Measured properties

compound, source, unit cell
"K2Na4Y2(Si8O19)2(H2O)10 (monteregianite-(Y), P2_1/n setting)", measured, "a = 9.51 Å, b = 23.96 Å, c = 9.62 Å"
"Na2Al2Si3O10(H2O)2 (natrolite, partial Si/Al disorder)", measured, "a = 18.35 Å, b = 18.59 Å, c = 6.61 Å"
"CaMnO3 (monoclinic perovskite, monoclinic cell)", measured, "a = 7.48 Å, b = 7.45 Å, c = 7.48 Å"
"U6Mn (I4/mcm, U6Mn type)", measured, "a = 10.29 Å, c = 5.24 Å"
"Li2B4O7 (I41cd, tetragonal)", measured, "a = 9.48 Å, c = 10.29 Å"
LiZr2(PO4)3 (low-temperature monoclinic NASICON phase), measured, "a = 15.3 Å, b = 8.94 Å, c = 8.82 Å"
RbLaGeS4 (orthorhombic), measured, "a = 6.62 Å, b = 6.74 Å, c = 17.26 Å"
"Hf2Co (Fd-3m, Ti2Ni type)", measured, a = 12.1 Å
"HfB2 (P6/mmm, AlB2 type)", measured, "a = 3.14 Å, c = 3.47 Å"
"LiBaH3 (perovskite, cubic or pseudocubic perovskite cell)", measured, a = 4.02 Å
"Th2Se5 (P42/nmc, tetragonal)", measured, c = 10.76 Å
Li7MnN4 (antifluorite superstructure (cP96)), measured, a = 9.57 Å
YAl (CrB type (Bf)), measured, "a = 3.88 Å, b = 11.52 Å, c = 4.38 Å"
"Gd0.5Er0.5CrO3 (ceramic, orthorhombic perovskite, 298 K)", measured, "a = 5.52 Å, b = 7.56 Å, c = 5.27 Å"
"Sr2FeMoO6 (I4/mmm, double perovskite)", measured, "a = 5.57 Å, c = 7.9 Å"
Nd0.1Gd0.26Ca0.528Sr0.112MnO3 (300 K), measured, "a = 5.36 Å, b = 5.36 Å, c = 7.58 Å"